composition, source, quadrupole splitting [mm/s]
"FeSn1.95Sb0.05 (for Fe, 300 K)", measured, 0.01
"FeSi2 (β (orthorhombic), first of two Fe sites (isomer shift 0.037 mm/s), for Fe, 298 K)", measured, 0.457
"Ca4Al2Fe2O10 (powder, brownmillerite, tetrahedral Fe3+, paramagnetic doublet, for Fe, 298 K)", measured, 1.264
"Rb2FeF4 (for Fe, 78 K)", measured, 2.8
"FePO4 (Cmcm, powder, ε, orthorhombic CrVO4 type, for Fe, 63 K)", measured, 1.81
"(NH4)2FeF5 (α, for Fe, 300 K)", measured, 0.645
"Nd1.1Fe4B4 (minority phase in multiphase Nd8Fe78B14 sample, for Fe, 298 K)", measured, 0.58
"Gd3Fe5O12 (Ia-3d, powder, garnet, 24d site, from magnetic sextet, uncertainty 0.02, for Fe)", measured, 0.01
"FeOOH (lepidocrocite, paramagnetic state, for Fe, 295 K)", measured, 0.55
"CsFeF4 (α, for Fe, 296 K)", measured, 1.55
"Fe3Al4(PO4)4(OH)6(H2O)2 (gormanite, Fe2+, Fe site, 5% area, natural mineral, for Fe, 298 K)", measured, 2.98
"FeN0.111 (Fm-3m, austenite, Fe with one nearest N and N in second shell (ordered-model fit), for Fe)", measured, 0.37
"FeNb0.6W0.4O4 (intermediate-valence Fe doublet, for Fe, 300 K)", measured, 1.13
"Fe0.35V2O5 (C2/m, powder, θ, second of two doublets, for Fe, 293 K)", measured, 0.69
"BaFe11MnO19 (powder, hexaferrite, 2b site, magnetic sextet, for Fe, 300 K)", measured, 2.1
"Gd2Fe14B (8j1 site, for Fe, 298 K)", measured, 0.14
"TbMn6Sn5.46In0.54 (Sn-2e site, moments along c, zero within error, for Sn, 12 K)", measured, 0.02
"Fe12Sb12O32S2 (versiliaite, Fe2+, for Fe, 298 K)", measured, 1.5
"Fe2F5(H2O)7 (Fe(II) site, Fe(H2O)6, for Fe, 300 K)", measured, 3.31
"Sr0.7Nd0.3Fe9.7Co0.3O19 (P63/mmc, powder, magnetoplumbite, 4f1 site, nominal Fe-deficient composition, for Fe, 298 K)", measured, 0.13
"FeTe2 (Pnnm, powder, marcasite, for Fe, 293 K)", measured, 0.52
"Dy2Fe23B3 (48e3 site, magnetically split, sample listed as amorphous, for Fe, 298 K)", measured, 0.064
"Fe20Sb16O48S4 (apuanite, Fe2+, for Fe, 298 K)", measured, 2.03
"EuCrO3 (for Eu, 77.4 K)", measured, 6.05